Measured properties

Experiment gives Zn (P63/mmc, hcp, for Zn) an interstitial migration energy of 0.015 eV. Experiment gives Pt (fcc, for Pt) an interstitial migration energy of 0.063 eV. Experiments find that Cu (stage I_e recovery after electron irradiation at 4 K, long-range migration, for Cu) has an interstitial migration energy of 0.12 eV. Experiment gives Fe (carbon solute migration, above room temperature, for C) an interstitial migration energy of 0.86 eV. Experiment gives Si (approximate value, for Fe) an interstitial migration energy of 0.85 eV. Experiment gives Si (for Fe) an interstitial migration energy of 0.69 eV. Experiment gives AgBr (collinear interstitialcy jump enthalpy, for Ag) an interstitial migration energy of 0.04 eV. Experiment gives Al (self-interstitial, for Al) an interstitial migration energy of 0.11 eV.